formula, source, Pockels coefficient [pm/V]
KH2PO4 (r63), experimental, -10.6
"LiNbO3 (at 633 nm, r33, stoichiometric)", experimental, 38.3
"ZnSe (at 10600 nm, cubic (-43m), r41, unclamped)", experimental, 2.2
"SrB4O7 (at 633 nm, r42 (printed r232), 295 K)", experimental, 0.33
"LiTaO3 (at 550 nm, r13, 300 K)", experimental, 5.7
"ZnTe (F-43m, at 633 nm, zincblende, r41, clamped)", experimental, 4.3
"LiIO3 (at 633 nm, r13, clamped)", experimental, 4.1
"GaAs (at 1000 nm, r41)", experimental, 1
"LiTaO3 (at 3390 nm, r51)", experimental, 15
"CsTiOAsO4 (at 633 nm, r13)", experimental, 14.2
"Sn2P2S6 (at 633 nm, monoclinic, r221, clamped, 298 K)", experimental, 11
"RbTiOPO4 (orthorhombic, r13)", experimental, 10.6
"ZnGeP2 (at 3391.3 nm, r63, clamped, 298 K)", experimental, -0.8
"BaTiO3 (tetragonal, r42, clamped (strain-free), 298 K)", experimental, 820
GaP, experimental, 1
"ZnTe (at 690 nm, r41, unclamped)", experimental, 3.95
"(NH4)2Mn2(SO4)3 (at 546 nm, langbeinite, r41, unclamped)", experimental, 0.53
"Sr0.6Ba0.4Nb2O6 (at 633 nm, r33, sign not determined)", experimental, 237
"Ba2NaNb5O15 (at 633 nm, r13)", experimental, 15
"LiNbO3 (at 632.8 nm, r22, unclamped, 298 K)", experimental, 6.81
"TeO2 (at 633 nm, paratellurite, r41, unclamped)", experimental, 0.62
"NH4H2PO4 (r63, clamped (high frequency))", experimental, 5.5
"CdSe (at 3390 nm, wurtzite, r33, clamped)", experimental, 4.3
"K3Li2Nb5O15 (at 633 nm, tetragonal, r51, unclamped)", experimental, 80
"KH2PO4 (at 633 nm, r41)", experimental, 8.6
"Bi12GeO20 (at 633 nm, r41)", experimental, 3.2
"Bi12SiO20 (I23, sillenite, r41)", experimental, 4.5
"LiTaO3 (at 546 nm, effective linear coefficient r_c)", experimental, 22
"KH2PO4 (at 556 nm, r41, unclamped, 295 K)", experimental, -8.6
"Ba0.77Ca0.23TiO3 (at 514 nm, perovskite, r13 (printed as r113), 298 K)", experimental, 36
"GaPO4 (at 632.8 nm, alpha-quartz type, r11, unclamped, IEEE 176-1987 sign, right-handed crystal, 298 K)", experimental, -0.95
"HIO3 (at 632.8 nm, α, r41, unclamped, low frequency, 298 K)", experimental, 6.6